Experimental results

According to lab measurements, InSn2I5 (shortest of four Sn-X bonds, for Sn-I) has a bond length of 3.05 Å.

According to lab measurements, In2S3 (β, mean metal-anion distance, for In-S) has a bond length of 2.63 Å.

According to lab measurements, Ni66Y33 (amorphous, for Y-Y) has a bond length of 3.4 Å.

According to lab measurements, Ce2Te3 (average, coordination number 8, for Ce-Te) has a bond length of 3.31 Å.

In the laboratory, Na4Ca4Al7F33 (mean, 6-coordinate Ca, for Ca-F) shows a bond length of 2.246 Å.

According to lab measurements, Sn3F8 (average of the three bonds in the pyramidal Sn(II) site, for Sn-F) has a bond length of 2.17 Å.

According to lab measurements, NiCl2(H2O)6 (water H2O(2), H bonded to Cl, for O-H) has a bond length of 1.07 Å.

According to lab measurements, S (Pnnm, orthorhombic S12 (cyclododecasulphur), mean, for S-S) has a bond length of 2.052 Å.

According to lab measurements, Cl2 (solid, intramolecular bond in molecular crystal, for Cl-Cl) has a bond length of 1.994 Å.

According to lab measurements, NbTe2 (CdX2 type, for Nb-Te) has a bond length of 2.82 Å.

According to lab measurements, VBr2 (P-3m1, CdI2 type, for V-Br) has a bond length of 2.67 Å.

According to lab measurements, CeO2 (Fm-3m, fluorite, for Ce-O) has a bond length of 2.343 Å.